Experimental results

- Cs2Au2Cl6 (I4/mmm, tetragonal perovskite superlattice): unit cell (measured) a = 7.49 Å, c = 10.87 Å
- Ti5Si4 (P41212, tetragonal, Zr5Si4 type): unit cell (measured) a = 6.71 Å, c = 12.19 Å
- Fe4N (film, antiperovskite, out-of-plane, 17 nm film on mica): unit cell (measured) a = 3.8 Å
- Sc2MnRh5B2 (P4/mbm, 298 K): unit cell (measured) a = 9.34 Å, c = 3.06 Å
- ZnPS3 (monoclinic): unit cell (measured) b = 10.28 Å
- Nb2O5 (TT, pseudo-hexagonal): unit cell (measured) a = 3.62 Å
- Nb0.55Hf0.45 (cubic, annealed at 1000 C and quenched): unit cell (measured) a = 3.38 Å
- K3Nb6P4O26: unit cell (measured) a = 14.75 Å, b = 31.58 Å, c = 9.39 Å
- BaC2 (Fm-3m, cubic high-temperature, high-temperature phase): unit cell (measured) a = 6.56 Å
- BN (r-BN): unit cell (measured) a = 2.51 Å, c = 10 Å
- YbBa2Cu3O6 (tetragonal, oxygen-deficient): unit cell (measured) a = 3.84 Å, c = 11.83 Å
- KMg3(AlSi3O10)(OH)2 (phlogopite 2M1): unit cell (measured) a = 5.35 Å, b = 9.25 Å, c = 20.25 Å
- Sm3B3N6 (trigonal): unit cell (measured) a = 11.97 Å
- Ca2GeO4 (olivine): unit cell (measured) c = 5.2 Å
- IrSi3 (monoclinic, C-centred, IrSix with x = 3): unit cell (measured) a = 7.7 Å, b = 4.38 Å, c = 6.55 Å
- Al2Si4O10(OH)2 (pyrophyllite 1Tc, triclinic cell): unit cell (measured) a = 5.16 Å, b = 8.97 Å, c = 9.35 Å